Measured properties

By experiment, one obtains for Si (approximate, 0 K) a band gap of 1.2 eV.

Measurements on Cs2FeGe3S8 (monoclinic) yield a band gap of 1.8 eV.

Measurements on SiO2 (crystalline SiO2, approximate) yield a band gap of 8.8 eV.

By experiment, one obtains for Ga2Sn2S5 (orthorhombic) a band gap of 2.1 eV.

Measurements on HfO2 yield a band gap of 5.5 eV.

Measurements on LiLa3GeS7 (hexagonal) yield a band gap of 3.0 eV.

By experiment, one obtains for GaSe (layered) a band gap of 2.0 eV.

By experiment, one obtains for P (black phosphorus, from intrinsic conduction at high temperature, electrical conductivity) a band gap of 0.3 eV.

Measurements on ZnSe (direct, approximate, 298 K) yield a band gap of 2.7 eV.

By experiment, one obtains for Tl4Sn5S12 a band gap of 1.5 eV.

By experiment, one obtains for ZnS a band gap of 3.8 eV.

Measurements on ZnSnP2 (I-42d, chalcopyrite, direct, undoped, 300 K) yield a band gap of 1.4 eV.

Measurements on ZnSiP2 (I-42d, chalcopyrite, approximate value, 298 K) yield a band gap of 2.0 eV.

Measurements on SnO2 (P42/mnm, rutile, direct, low temperature) yield a band gap of 3.6 eV.

Measurements on Bi12SiO20 yield a band gap of 3.2 eV.

By experiment, one obtains for As2Te3 a band gap of 0.8 eV.

By experiment, one obtains for ZnSe (F-43m, zincblende, 300 K) a band gap of 2.7 eV.

By experiment, one obtains for CuIn2Se3.5 (ordered vacancy compound) a band gap of 1.2 eV.

By experiment, one obtains for InP (77 K) a band gap of 1.4 eV.

By experiment, one obtains for SiC (F-43m, β, sphalerite, 298 K) a band gap of 2.3 eV.

Measurements on AlAs (extrapolated to 0 K from temperature-dependence fit, 0 K) yield a band gap of 2.2 eV.

Measurements on HfO2 (approximate) yield a band gap of 5.5 eV.

Measurements on GaAs0.55P0.45 (direct) yield a band gap of 2.0 eV.

By experiment, one obtains for AlN (P63mc, wurtzite) a band gap of 6.0 eV.